Na4K2Ca2Si6Al6O24(SO4)Cl2 (P63/m, davyne) by measurement -> unit cell a = 12.705 Å, c = 5.368 Å
Co (film, bcc, grown by molecular beam epitaxy on GaAs) by measurement -> unit cell a = 2.827 Å
Si (FCC) by measurement -> unit cell a = 5.431 Å
Ti50Re47Pt3 (Pm-3m, CsCl type) by measurement -> unit cell a = 3.113 Å
Nb3Ge (Pm-3n, film, A15, about 26 at% Ge) by measurement -> unit cell a = 5.142 Å
RuBr3 (P6322) by measurement -> unit cell a = 12.92 Å, c = 5.86 Å
Ag7.5Tl4.5Al12Si12O48 (Pm-3m, zeolite A) by measurement -> unit cell a = 12.256 Å
LuPd2Ge (YPd2Si type) by measurement -> unit cell a = 7.189 Å, b = 7.049 Å, c = 5.512 Å
Er3Ge1.382S7 (hexagonal) by measurement -> unit cell a = 9.636 Å, c = 5.846 Å
Ca(Co0.5Os0.5)O3 (orthorhombic perovskite) by measurement -> unit cell a = 5.47 Å, b = 7.7 Å, c = 5.59 Å
Al6Si2O13 (mullite 3:2) by measurement -> unit cell a = 7.557 Å, b = 7.688 Å, c = 2.884 Å
Cr5Si3 (I4/mcm, tetragonal) by measurement -> unit cell a = 9.17 Å, c = 4.636 Å
Sr6C60 (Im-3, bcc) by measurement -> unit cell a = 10.975 Å
USi (FeB type (B27)) by measurement -> unit cell a = 7.665 Å, b = 3.908 Å, c = 5.661 Å
Tc (P63/mmc, hcp, 298 K) by measurement -> unit cell a = 2.735 Å, c = 4.388 Å
CrS (P63/mmc, NiAs type) by measurement -> unit cell c = 5.75 Å
Ca5(PO4)3OH (P63/m, hydroxyapatite, natural mineral) by measurement -> unit cell a = 9.422 Å, c = 6.88 Å
Hg0.75Re0.25Sr2Ca2Cu3O8 (Hg-1223, as prepared, orthorhombic, averaged in-plane subcell parameter) by measurement -> unit cell a = 3.822 Å
(NH4)2CuBr3 (K2CuCl3 type) by measurement -> unit cell a = 13.1 Å, b = 14 Å, c = 4.4 Å
TiBr4 (cubic, SnI4 type) by measurement -> unit cell a = 11.25 Å
Bi2Se3 by measurement -> unit cell a = 4.14 Å
Cu2GeSe3 (298 K) by measurement -> unit cell a = 5.589 Å, c = 5.485 Å
Mg2GeS4 (orthorhombic) by measurement -> unit cell b = 7.47 Å
Cu2SnTe3 (cubic) by measurement -> unit cell a = 6.047 Å
Bi4Ti3O12 (powder, orthorhombic, calcined at 750 C) by measurement -> unit cell a = 5.409 Å, b = 5.442 Å, c = 32.83 Å
LuPdIn (P-62m, Fe2P type) by measurement -> unit cell a = 7.629 Å, c = 3.684 Å
Na11U5O16 (P4232, powder, cubic) by measurement -> unit cell a = 9.543 Å
MgCr2O4 (Fd-3m, spinel) by measurement -> unit cell a = 8.305 Å
AgZn (ζ, 293 K) by measurement -> unit cell a = 7.642 Å, c = 2.83 Å
Na2Fe(OH)(SO4)2(H2O)3 (sideronatrite) by measurement -> unit cell a = 7.29 Å, b = 20.56 Å, c = 7.17 Å
LiFeSnO4 (powder, ramsdellite, high-temperature form, Pmcn setting) by measurement -> unit cell a = 3.066 Å, b = 5.066 Å, c = 9.87 Å
C60 (fcc fullerite, polymerized, quenched from 9.5 GPa, 520 K) by measurement -> unit cell a = 13.75 Å